Experimental results

Researchers measured NH4NO3 (G0_10 orthorhombic, stable 32.1 to 84.2 C) and found that its unit cell is b = 7.66 Å, c = 5.88 Å.
Researchers measured CaSb10O10S6 (sarabauite) and found that its unit cell is a = 25.37 Å, b = 5.654 Å, c = 16.87 Å.